Reported measurements

Q: What bond length has been measured for ErBO3 (C2/c, π, pseudowollastonite type, shortest bond, Er2 site, for Er-O, 293 K)?
A: 2.2 Å.

Task: give the experimental result for NaCl (for Na-Cl).
Answer: bond length 2.8 Å

Q: What bond length has been measured for Ca6(Si2O7)(OH)6 (jaffeite, average over Ca coordination polyhedra, for Ca-O)?
A: 2.4 Å.

Task: give the experimental result for Ca3Cr2Si3O12 (Ia-3d, uvarovite, mean over SiO4 tetrahedron, for Si-O).
Answer: bond length 1.6 Å

Q: What bond length has been measured for (S5N5)(AlCl4) (orthorhombic, mean, second AlCl4 unit, for Al-Cl)?
A: 2.1 Å.

Q: What bond length has been measured for NaAlSi3O8 (low albite, mean over T2O tetrahedron, Ramona, for Si-O)?
A: 1.6 Å.

Task: give the experimental result for LiFePO4 (Pnma, olivine, to O(3) site, shorter pair, for Fe-O).
Answer: bond length 2.1 Å

Task: give the experimental result for MgCaSiO4 (Pnma, olivine, mean Si-O distance, for Si-O, 297 K).
Answer: bond length 1.6 Å